In the laboratory, Sc5Ir4Si10 (P4/mbm, Sc5Co4Si10 type) shows a unit cell of a = 12.316 Å, c = 4.076 Å.
According to lab measurements, Pb5Sb4S11 (boulangerite) has a unit cell of a = 21.56 Å, b = 23.51 Å, c = 8.09 Å.
In the laboratory, CrSi2 (hexagonal) shows a unit cell of c = 6.369 Å.
In the laboratory, ErP5O14 (type II) shows a unit cell of a = 12.85 Å, b = 12.74 Å, c = 12.4 Å.
According to lab measurements, TaC (fcc) has a unit cell of a = 4.45 Å.
In the laboratory, Au0.5Ag0.5 (annealed at 873 K, 298 K) shows a unit cell of a = 4.075 Å.
In the laboratory, TeO2 (P41212, α (paratellurite)) shows a unit cell of a = 4.79 Å.
According to lab measurements, YbFeO3 (Pbnm setting) has a unit cell of a = 5.233 Å, b = 5.557 Å, c = 7.57 Å.
According to lab measurements, Hf4N3 (R-3m, powder, ζ) has a unit cell of a = 3.214 Å, c = 31.12 Å.
In the laboratory, Sr2MgWO6 (I4/m, tetragonal perovskite, 298 K) shows a unit cell of a = 5.588 Å.
In the laboratory, K2Cr2O7 (triclinic) shows a unit cell of a = 13.419 Å, b = 7.391 Å, c = 7.468 Å.
In the laboratory, Ta2P (Ta2P type, oP36) shows a unit cell of a = 14.42 Å, b = 11.55 Å, c = 3.399 Å.
According to lab measurements, MgTi2O5 (pseudobrookite, Cmcm setting, 793 K) has a unit cell of a = 3.749 Å, b = 9.775 Å, c = 10.053 Å.
According to lab measurements, NaTbSe2 (R-3m, NaFeO2 type) has a unit cell of a = 4.142 Å, c = 20.8 Å.
In the laboratory, PbO2 (Fm-3m, fluorite) shows a unit cell of a = 5.349 Å.
According to lab measurements, Na2K2P4O12(H2O)2 (triclinic form I) has a unit cell of a = 11.366 Å, b = 7.908 Å, c = 7.929 Å.
In the laboratory, Co3Nb (Fd-3m, C15, 298 K) shows a unit cell of a = 6.717 Å.
In the laboratory, BaTiCoFe10O19 (M-type hexaferrite) shows a unit cell of a = 5.896 Å, c = 23.205 Å.
According to lab measurements, YBa2Cu3O6.9 (orthorhombic) has a unit cell of a = 3.822 Å, b = 3.891 Å, c = 11.677 Å.
In the laboratory, SnTaS2 (hexagonal) shows a unit cell of a = 3.307 Å.
In the laboratory, MnFe5 (hexagonal) shows a unit cell of a = 2.545 Å, c = 4.088 Å.
In the laboratory, Cu0.5Pb1.75GeS4 (cubic) shows a unit cell of a = 13.815 Å.
According to lab measurements, CdTe has a unit cell of a = 6.482 Å.
In the laboratory, Mg3Nd (P63/mmc, β'', DO19, metastable precipitate in Mg alloy) shows a unit cell of a = 6.4 Å, c = 5.2 Å.